Laboratory data

## Fe3(PO4)2(H2O)8 (at 589 nm, vivianite, middle principal value)
Experimental results
refractive index: 1.6

## KAl2AlSi3O10(OH)2 (at 589 nm, muscovite, anisotropic crystal)
Experimental results
refractive index: 1.6